Band gap
- ZrRuP: 0 eV
- Sb2Zr3: 0 eV